Laboratory data

Q: What second-harmonic coefficient has been measured for BeO (at 1064.2 nm, hexagonal, d33)?
A: 0.23 pm/V.

Q: What second-harmonic coefficient has been measured for BaTiO3 (d33)?
A: 6.4 pm/V.

Task: give the experimental result for LiNbO3 (at 852 nm, d33, absolute value, 5 mol% MgO-doped).
Answer: second-harmonic coefficient 28.4 pm/V

Q: What second-harmonic coefficient has been measured for ZnS (P63mc, at 1548 nm, α, d33)?
A: 9 pm/V.

Q: What second-harmonic coefficient has been measured for K3Li2Nb5O15 (d33, nominal composition)?
A: 10.5 pm/V.

Task: give the experimental result for LiNbO3 (d31, near to mid infrared).
Answer: second-harmonic coefficient 4.3 pm/V

Task: give the experimental result for BaMgF4 (d32).
Answer: second-harmonic coefficient 0.033 pm/V

Q: What second-harmonic coefficient has been measured for Ag3AsS3 (at 10600 nm, proustite, d31)?
A: 10.4 pm/V.

Q: What second-harmonic coefficient has been measured for LiInS2 (d31, for mid-infrared use)?
A: 7.2 pm/V.

Task: give the experimental result for Gd2(MoO4)3 (at 1064 nm, orthorhombic, class mm2, d31).
Answer: second-harmonic coefficient -2.49 pm/V

Task: give the experimental result for CdSe (at 10600 nm, d15).
Answer: second-harmonic coefficient 18 pm/V

Task: give the experimental result for BaTiO3 (at 1064.2 nm, tetragonal, d33).
Answer: second-harmonic coefficient 7.79 pm/V

Q: What second-harmonic coefficient has been measured for GaAs (d14)?
A: 90 pm/V.

Q: What second-harmonic coefficient has been measured for YAl3(BO3)4 (R32, d11)?
A: 1.3 pm/V.

Q: What second-harmonic coefficient has been measured for CdHg(SCN)4 (at 1064 nm, d31, absolute value, relative to KDP d36)?
A: 6.2 pm/V.

Task: give the experimental result for GaSe (hexagonal, P-6m2, d22).
Answer: second-harmonic coefficient 54.4 pm/V

Task: give the experimental result for Ag3AsS3 (R3c, at 10600 nm, proustite, d31).
Answer: second-harmonic coefficient 10.4 pm/V

Task: give the experimental result for CdTe (at 1064 nm, d36).
Answer: second-harmonic coefficient 109 pm/V

Q: What second-harmonic coefficient has been measured for LiB3O5 (at 1000 nm, d33)?
A: 0.05 pm/V.

Q: What second-harmonic coefficient has been measured for LiNbO3 (at 1060 nm, d31)?
A: -5.5 pm/V.

Task: give the experimental result for HgGa2S4 (at 1064 nm, d36, absolute value, measured relative to d36 of AgGaS2).
Answer: second-harmonic coefficient 20 pm/V

Task: give the experimental result for ZnGeP2 (d36).
Answer: second-harmonic coefficient 75 pm/V

Task: give the experimental result for HIO3 (at 1064 nm, α, d14 (123)).
Answer: second-harmonic coefficient 8.3 pm/V

Task: give the experimental result for LiIO3 (P63, at 1060 nm, d14).
Answer: second-harmonic coefficient 0.3 pm/V